Experiments find that CsLuNb6Cl18 (mean, apical (outer) Cl ligand, for Nb-Cl) has a bond length of 2.667 Å.

Experiment gives LiNbO3 (three shorter bonds of distorted NbO6 octahedron, for Nb-O) a bond length of 1.889 Å.

Experiments find that Yb3Ga5O12 (Ia-3d, garnet, tetrahedral site, for Ga-O) has a bond length of 1.835 Å.

Experiment gives K2Mo8O16 (Mo(2)-O(1), distorted clusters, for Mo-O) a bond length of 2.042 Å.

Experiments find that BaFI (P4/nmm, PbFCl type, to four I, for Ba-I) has a bond length of 3.58 Å.

Experiments find that La2C3 (I-43d, Pu2C3 type, for C-C) has a bond length of 1.32 Å.

Experiment gives EuBa2Cu3O7 (Pmmm, orthorhombic, Ba-O(1) bond, for Ba-O) a bond length of 2.756 Å.

Experiment gives Ca3Si6O15(H2O)7 (nekoite, average over Ca-O polyhedra, refined structure, for Ca-O) a bond length of 2.38 Å.

Experiments find that NaCl (rock salt, for Na-Cl) has a bond length of 2.82 Å.

Experiments find that Al2Si2O5(OH)4 (kaolinite, mean of tetrahedron, site Si1, for Si-O) has a bond length of 1.619 Å.

Experiments find that YS (Fm-3m, NaCl type (B1), for Y-S) has a bond length of 2.733 Å.

Experiments find that La (α, hcp, for La-La) has a bond length of 3.739 Å.